Laboratory data

## Nd1.965Ca0.035BaNiO5
Measured results
Néel temperature: 38 K